Values from experiment

Tb (hR3 (Sm type), to hP4 (La type), 298 K) by measurement -> transition pressure 10 GPa
CdAl2S4 (I-4, defect chalcopyrite, to disordered NaCl type, on compression) by measurement -> transition pressure 13.5 GPa
H2 (hcp molecular solid, to high-pressure molecular phase, structure hcp or closely related; from vibron discontinuity, 77 K) by measurement -> transition pressure 150 GPa
KNO3 (III, to phase IV, 297 K) by measurement -> transition pressure 0.2942 GPa